Values from experiment

[lab-measured] Ba8Ga16Sn30 (type-I clathrate, calorimetric): Debye temperature = 230 K
[lab-measured] Al (from Bloch-Gruneisen description of resistivity, resistivity): Debye temperature = 395 K
[lab-measured] ZnSe: Debye temperature = 246 K
[lab-measured] C (graphite, for T near half the Debye temperature, calorimetric): Debye temperature = 760 K
[lab-measured] Nb3Ge (amorphous, film, calorimetric): Debye temperature = 222 K
[lab-measured] Bi (average over temperature range of specific-heat data, calorimetric): Debye temperature = 111 K
[lab-measured] W (Im-3m, bcc, approximate, calorimetric): Debye temperature = 310 K
[lab-measured] Cs (from liquid-helium-range heat capacity, calorimetric): Debye temperature = 38 K
[lab-measured] C (graphite, at T about half the Debye temperature, calorimetric): Debye temperature = 760 K
[lab-measured] CdSnAs2 (I-42d, chalcopyrite, 0 K value, calorimetric): Debye temperature = 234 K
[lab-measured] Hg (solid, measured at about half the Debye temperature): Debye temperature = 100 K
[lab-measured] NaI (Fm-3m, NaCl type, diffraction, 298 K): Debye temperature = 144 K
[lab-measured] CdTe (F-43m, zinc blende, elastic): Debye temperature = 163 K
[lab-measured] Cr (fit at T near theta/2, calorimetric): Debye temperature = 430 K
[lab-measured] Eu2O2SO4 (powder, common value for Y, La, Eu compounds, ±50 K, calorimetric): Debye temperature = 360 K
[lab-measured] C (Fd-3m, diamond, Debye fit where cv is half the Dulong-Petit value, calorimetric): Debye temperature = 1860 K
[lab-measured] GaAs (elastic): Debye temperature = 314 K
[lab-measured] Ti (P63/mmc, α, A3): Debye temperature = 415 K
[lab-measured] Mo (Im-3m, b.c.c., 0 K): Debye temperature = 459 K
[lab-measured] Nb (moderate-temperature value): Debye temperature = 275 K
[lab-measured] C (Fd-3m, diamond): Debye temperature = 2200 K
[lab-measured] As2O5 (from heat capacity near T = half theta, calorimetric): Debye temperature = 240 K
[lab-measured] Zn (from integration over measured phonon spectrum): Debye temperature = 230 K
[lab-measured] Ca10Mg2Al4Si9O34(OH)4 (idocrase, elastic): Debye temperature = 586 K